{"formula": "V (polycrystal, for P, 1473 to 1723 K)", "source": "experimental", "activation energy of diffusion [kcal/mol]": 49.8}
{"formula": "Ag (Fm-3m, fcc, for Cu)", "source": "experimental", "activation energy of diffusion [kcal/mol]": 46.1}